Values from experiment

MgO (mean, within about 25-1000 C) | experimental | linear thermal expansion coefficient 13.9 10⁻⁶/K
Bi (rhombohedral, 273 to 373 K) | experimental | linear thermal expansion coefficient 13.5 10⁻⁶/K
BaYCo1.8Cu0.2O6 (double perovskite, oxygen-deficient (O6-delta), wide-range average, may include chemical expansion, 303 to 1123 K) | experimental | linear thermal expansion coefficient 16.7 10⁻⁶/K
Ir | experimental | linear thermal expansion coefficient 6.3 10⁻⁶/K
TiO2 (I41/amd, anatase, along c, 290.5 K) | experimental | linear thermal expansion coefficient 6.6724 10⁻⁶/K
ScSi1.66 (293 to 873 K) | experimental | linear thermal expansion coefficient 8.6 10⁻⁶/K
Si (Fd-3m, diamond cubic, 1500 K) | experimental | linear thermal expansion coefficient 4.556 10⁻⁶/K
Hf2InC | experimental | linear thermal expansion coefficient 7.6 10⁻⁶/K